Values from experiment

composition & method & Knoop hardness [kgf/mm²] \\
\hline
LiF (Fm-3m, (100) face, NaCl structure, along [110]) & experiment & 103 \\
TiSi2 (100 g load) & experiment & 618 \\
SiC (P63mc, (0001) face, 6H, 100 g load, indenter parallel to (1010)) & experiment & 2917 \\
DyB66 (polycrystal, 100 g load) & experiment & 2540 \\
ZrO2 (monoclinic) & experiment & 1000 \\
BN (cubic, approximate, abrasive grain) & experiment & 4700 \\
ZrO2 & experiment & 1250 \\
Fe (Im-3m, (110) face, bcc, along [1-10]) & experiment & 203 \\